{"formula": "Sr2Nb2O7 (298.15 K)", "source": "measured", "standard entropy [J/(mol K)]": 232}
{"formula": "CaF2 (298 K)", "source": "measured", "standard entropy [J/(mol K)]": 69}
{"formula": "YCl3(H2O)6 (monoclinic)", "source": "measured", "standard entropy [J/(mol K)]": 372}
{"formula": "SnO (tetragonal)", "source": "measured", "standard entropy [J/(mol K)]": 56}